BF3 by measurement -> heat of fusion 4.602 kJ/mol
Se by measurement -> heat of fusion 5.858 kJ/mol
Ni (fcc) by measurement -> heat of fusion 17.67 kJ/mol
Na2SO4 (I) by measurement -> heat of fusion 23.72 kJ/mol
Li2CO3 by measurement -> heat of fusion 42 kJ/mol
AgNO3 by measurement -> heat of fusion 12 kJ/mol
Ni by measurement -> heat of fusion 17.48 kJ/mol
Np by measurement -> heat of fusion 3.2 kJ/mol
ClF3 (solid) by measurement -> heat of fusion 7.612 kJ/mol
Mo (Im-3m, bcc) by measurement -> heat of fusion 36 kJ/mol
Zr by measurement -> heat of fusion 18.84 kJ/mol
SnI4 (cubic) by measurement -> heat of fusion 18.74 kJ/mol